Measured properties

In the laboratory, FeOOH (Cmcm, γ (lepidocrocite)) shows a Néel temperature of 53 K.

In the laboratory, Tb0.1Ho0.9 shows a Néel temperature of 144 K.

According to lab measurements, Ga2Mn2O7 (Fd-3m, cubic pyrochlore, approximate; glassy below about 12 K) has a Néel temperature of 42 K.

In the laboratory, EuPdSn shows a Néel temperature of 13 K.